Experimental results

Q: What Young's modulus has been measured for Sb?
A: 78.5 GPa.

Task: give the experimental result for Be (drawn metal fibre).
Answer: Young's modulus 310 GPa

Task: give the experimental result for Ti2SC (polycrystal, along c).
Answer: Young's modulus 327 GPa

Task: give the experimental result for Cu3Al2 (δ).
Answer: Young's modulus 174.4 GPa

Q: What Young's modulus has been measured for Nb2SnC (211 MAX phase)?
A: 216 GPa.

Task: give the experimental result for SiC (ceramic, sintered, density 3.166 g/cm3).
Answer: Young's modulus 440 GPa

Q: What Young's modulus has been measured for Sc17.125Zr17.125Nb17.125Ta17.125Rh15.75Pd15.75 (Pm-3m, CsCl type)?
A: 121 GPa.

Q: What Young's modulus has been measured for Si3N4 (ceramic, sintered, density 3.24 g/cm3)?
A: 320 GPa.

Q: What Young's modulus has been measured for MgAl2O4 (Fd-3m, ceramic, spinel, spark plasma sintered at 1300 C, 99.93% dense, grain size about 250 nm)?
A: 228 GPa.

Q: What Young's modulus has been measured for Fe (polycrystal, random orientation)?
A: 207.27 GPa.

Task: give the experimental result for W (Im-3m, bcc, along [100]).
Answer: Young's modulus 411 GPa

Q: What Young's modulus has been measured for Zn (polycrystal, annealed, commercial purity)?
A: 94.546 GPa.

Q: What Young's modulus has been measured for SiO2 (amorphous, fused silica)?
A: 71 GPa.

Task: give the experimental result for ZrO2 (ceramic, tetragonal, approximate value, Y2O3-stabilised).
Answer: Young's modulus 210 GPa

Q: What Young's modulus has been measured for Ni0.51Ti0.49 (polycrystal, austenite, uniaxial loading, strain up to 0.001, 315 K)?
A: 62.9 GPa.

Q: What Young's modulus has been measured for BaTiO3 (c domain, polarization up, along c)?
A: 135.3 GPa.